{"formula": "TaC", "source": "lab-measured", "work function [eV]": 4.22}
{"formula": "Nb ((111) face)", "source": "lab-measured", "work function [eV]": 4.66}
{"formula": "Ti", "source": "lab-measured", "work function [eV]": 4.13}
{"formula": "Ba", "source": "lab-measured", "work function [eV]": 2.56}
{"formula": "Sn (hexagonal)", "source": "lab-measured", "work function [eV]": 4.38}
{"formula": "CoSi (polycrystal)", "source": "lab-measured", "work function [eV]": 4.87}
{"formula": "Fe (polycrystal)", "source": "lab-measured", "work function [eV]": 4.35}
{"formula": "Nb (Richardson work function, not temperature-corrected)", "source": "lab-measured", "work function [eV]": 4.01}
{"formula": "MnO2 (β, pyrolytic, n-type, high vacuum after heat treatment)", "source": "lab-measured", "work function [eV]": 5.38}
{"formula": "Fe (polycrystal)", "source": "lab-measured", "work function [eV]": 4.31}
{"formula": "Sn (polycrystal)", "source": "lab-measured", "work function [eV]": 4.38}
{"formula": "Y (hcp)", "source": "lab-measured", "work function [eV]": 3.1}